Reported measurements

Rb3C60 (fcc) | experimental | unit cell a = 14.384 Å
SrCuSi4O10 (P4/ncc, powder, wesselsite) | experimental | unit cell a = 7.366 Å, c = 15.574 Å
B (tetragonal-II) | experimental | unit cell a = 8.57 Å
Nb2C (hcp) | experimental | unit cell a = 3.12 Å, c = 4.95 Å
EuO (Fm-3m, rock salt, undoped, insulating) | experimental | unit cell a = 5.141 Å
Ta2B (I4/mcm, C16) | experimental | unit cell a = 5.79 Å, c = 4.87 Å
CsBr (CsCl type) | experimental | unit cell a = 4.296 Å
ZnO (P63mc, powder, wurtzite, doped with 0.5 mol% Eu) | experimental | unit cell a = 3.258 Å, c = 5.208 Å
TiO2 (brookite) | experimental | unit cell a = 5.449 Å, b = 9.184 Å, c = 5.145 Å
CdPo (F-43m, sphalerite, 298 K) | experimental | unit cell a = 6.665 Å
Na6FeAl4Si8O26 (naujakasite) | experimental | unit cell a = 15.04 Å, b = 7.99 Å, c = 10.49 Å
RbCd13 (Fm-3c, D2_3) | experimental | unit cell a = 13.88 Å
ZnS (P63mc, wurtzite) | experimental | unit cell a = 3.81 Å, c = 6.26 Å
SiC (α) | experimental | unit cell a = 3.081 Å, c = 15.117 Å
Cr3Ge (Pm-3n, β-W type) | experimental | unit cell a = 4.623 Å
LaBa2Cu3O6.04 (P4/mmm, tetragonal, 10 K) | experimental | unit cell a = 3.915 Å, c = 11.85 Å